Consider iron monosilicide, which has a bandgap of around 0.06 eV.

Iron tetraphosphide is a narrow-gap material with a bandgap of around 0.32 eV.